compound	unit cell (experimental)
BeB6	a = 10.16 Å, c = 14.28 Å
InSb (cubic)	a = 6.479 Å
Ag3AuSe2 (α (high-temperature, bcc), 563 K)	a = 5.06 Å
Tl2MoCl6 (Fm-3m, K2PtCl6 type)	a = 9.84 Å
Ca3Al2N4 (monoclinic, first polymorph)	b = 5.802 Å, c = 9.563 Å
Nd2Te5 (Nd2Te5 type)	a = 4.409 Å
Ag2S (Im-3m, argentite, high-temperature cubic form, stable above 179 C)	a = 4.89 Å
Tl2SnTe3 (orthorhombic)	a = 8.41 Å, b = 22.251 Å, c = 8.499 Å
Sr(Cd0.5U0.5)O3 (orthorhombic perovskite)	a = 6.03 Å, b = 8.42 Å, c = 5.91 Å
Be (P63/mmc, hcp, 291 K)	a = 2.285 Å, c = 3.581 Å
Be (P63/mmc, hcp, 99.9% Be, 293 K)	a = 2.282 Å, c = 3.583 Å
C (hexagonal, 293 K)	a = 2.461 Å, c = 6.701 Å
CuLa3SiSe7 (hexagonal)	c = 6.08 Å
Cu3.1Nb0.125Ti0.125Sn0.9S4 (polycrystal, cubic)	a = 5.432 Å
K3BAs2	a = 9.609 Å, b = 9.109 Å, c = 9.194 Å
Ba6MgMn4O15 (modulated BaNiO3-related, modulated structure with two c-axis subcell repeats)	a = 10.042 Å